Values from experiment

compound & method & refractive index \\
\hline
NaTh2(PO4)3 (Cc, white light, least principal value, 297 K) & experiment & 1.72 \\
Al2SiO5 (at 589 nm, andalusite, gem material, Brazil and Ceylon, greatest principal value) & experiment & 1.644 \\